According to lab measurements, CO2 (Pa-3, cubic, CO2 type, 83 K) has a unit cell of a = 5.575 Å.

According to lab measurements, Tb2O2SO4 (powder, orthorhombic) has a unit cell of a = 4.166 Å.

According to lab measurements, AlN (P63mc, film, wurtzite, epitaxial, sputtered at 800 C) has a unit cell of a = 3.11 Å.

In the laboratory, Na5P3O10 (II) shows a unit cell of a = 16 Å, b = 5.24 Å, c = 11.25 Å.